Experimental results

## Ca0.961Zr0.850Ti2.169O7 (zirconolite)
Measured results
monoclinic angle β: 100.59 °

## K4(UO2)(CO3)3 (agricolaite)
Measured results
monoclinic angle β: 95.108 °

## Nd7O6(BO3)(PO4)2 (monoclinic)
Measured results
monoclinic angle β: 97.18 °

## CuO (tenorite)
Measured results
monoclinic angle β: 99.48 °

## BaI2(H2O)2
Measured results
monoclinic angle β: 112.96 °

## NaCaB5O9
Measured results
monoclinic angle β: 109.55 °

## K3Gd(SO4)3 (powder, structure type 2, monoclinic)
Measured results
monoclinic angle β: 110.83 °

## Gd2WO6
Measured results
monoclinic angle β: 110.65 °

## Ga (β)
Measured results
monoclinic angle β: 92.03 °

## SnCl4(H2O)5 (monoclinic)
Measured results
monoclinic angle β: 103.84 °

## F (monoclinic)
Measured results
monoclinic angle β: 134.66 °

## NaCr(SiO3)2 (diopside)
Measured results
monoclinic angle β: 107.44 °

## VCl2(H2O)2
Measured results
monoclinic angle β: 97.69 °

## Tm3Cu4Sn4 (powder, monoclinic, I12/m1 cell setting, 295 K)
Measured results
monoclinic angle β: 90.54 °

## Ca3Al2As4
Measured results
monoclinic angle β: 90.7 °

## CoCl2(H2O)6
Measured results
monoclinic angle β: 97.45 °